{"formula": "SnTaS2 (hexagonal)", "source": "measured", "unit cell": "a = 3.28 Å"}
{"formula": "Nb44Mn6Al36C14 (Fd-3m, eta (filled Ti2Ni type))", "source": "measured", "unit cell": "a = 11.73 Å"}